Values from experiment

CaGdAlO4 (I4/mmm) by measurement -> band gap 4.5 eV
Ta2O5 (approximate value) by measurement -> band gap 4.1 eV
CsI (Pm-3m, CsCl structure) by measurement -> band gap 6.2 eV
CdSiAs2 (direct, photoluminescence, 1.7 K) by measurement -> band gap 1.64 eV
CdSiP2 by measurement -> band gap 2.1 eV
GaAs (direct, optical transmission, 973 K) by measurement -> band gap 1.09 eV
AlAs (X valley, 300 K) by measurement -> band gap 2.16 eV
SiC (cubic, indirect, exciton gap (exciton binding energy not added), 4.2 K) by measurement -> band gap 2.39 eV